Laboratory data

Researchers measured V3N (hexagonal β) and found that its unit cell is a = 4.91 Å, c = 4.55 Å.
When ScAuSn (F-43m, MgAgAs type) is measured, the unit cell is a = 6.419 Å.
Researchers measured PrCo0.84Ge3 (I4mm, BaNiSn3 type) and found that its unit cell is a = 4.311 Å, c = 9.833 Å.
Researchers measured Y0.05Pr1.95O3 (P-3m1, powder, A-type trigonal, 298 K) and found that its unit cell is a = 3.85 Å, c = 6.011 Å.
Researchers measured NH4Br (Fm-3m, β, rock salt, near transition point, 137.8 C) and found that its unit cell is a = 6.9 Å.
When Na0.33V2O5 (β) is measured, the unit cell is a = 15.436 Å, b = 3.6 Å, c = 10.093 Å.
Researchers measured HgPbF6 (R-3c, VF3 type, 298 K) and found that its unit cell is a = 5.27 Å, c = 15.9 Å.
Researchers measured Ca5Si6O16(OH)2(H2O)4 (11 A tobermorite) and found that its unit cell is a = 11.3 Å, b = 7.3 Å, c = 22.6 Å.